Experimental results

formula	core-level binding energy (experimental) [eV]
PbCO3 (Pnma, cerussite, 4f7/2, untreated mineral, for Pb)	139.2
CeO2 (film, 3d3/2, lowest component of multiplet, C 1s at 284.6 eV, for Ce)	900.6
Ti3SiC2 (for Si)	98.9
Gd (4d, for Gd)	141
SnO2 (1s, referenced to C 1s at 285.0 eV, for O)	530.9
BaTiO3 (film, hexagonal, 3d5/2, nanocrystals in amorphous film, for Ba)	778.99
Pt ((111) face, 4f7/2, bulk level, for Pt)	70.95
Mg (2p, relative to Fermi level, for Mg)	49.9
U (6s, for U)	44.5
Al (film, Al 2p, film grown on GaAs(110), for Al)	73.1
CuFeS2 (chalcopyrite, S 2p, unleached pyrite-type ore mineral, minor pyrite present, for S)	162.7
BiFeO3 (film, 2p1/2, approximate, for Fe, 298 K)	724
PbO (powder, 4f7/2, for Pb)	137.4
B2O3 (B 1s, for B)	193.1
TiN (film, Ti 2p3/2, sputtered film on D6 steel, C 1s at 284.8 eV, for Ti)	455.3
YF3 (4s, for Y)	47
Li2CO3 (Li 1s, for Li)	55.3
Au (5p3/2 (O3), for Au)	56.9
PbSiO3 (4f7/2, for Pb)	138.45
Yb (4p1/2, for Yb)	396
HfO2 (4s, for Hf)	538
Co3O4 (2p3/2, Co2+ component, C 1s at 284.3 eV, for Co)	780.56
ZnCu0.4Ni0.5Mn1.1O4 (Fd-3m, ceramic, spinel, 2p3/2, Cu2+, single peak, for Cu)	934.2
SiO2 (amorphous, film, Si 2p, one of three resolved bulk components, middle, for Si)	102.5